| compound | linear thermal expansion coefficient [10⁻⁶/K], experimental |
|---|---|
| NbSi2 (hexagonal) | 8.5 |